Reported measurements

- Cr2O3: heat capacity (measured) 118.8 J/(mol K)
- S (rhombic, mean over 0 to 100 C, 273 to 373 K): heat capacity (measured) 23.1 J/(mol K)
- CaMg(CO3)2 (trigonal, 298 K): heat capacity (measured) 156 J/(mol K)
- HgO (red, 298 K): heat capacity (measured) 44.06 J/(mol K)
- B2O3 (α (hexagonal)): heat capacity (measured) 62.93 J/(mol K)
- Ta (mean over the range, 288 to 373 K): heat capacity (measured) 25.7 J/(mol K)
- ZnS (F-43m, zincblende, 300 K): heat capacity (measured) 46.1 J/(mol K)
- Cu (rounded mean value near room temperature, 298 K): heat capacity (measured) 23.5 J/(mol K)
- Li (298 K): heat capacity (measured) 24.79 J/(mol K)
- As2S3 (amorphous, 300 K): heat capacity (measured) 113 J/(mol K)
- V2O5 (298 K): heat capacity (measured) 127.3 J/(mol K)
- UO3 (298 K): heat capacity (measured) 82 J/(mol K)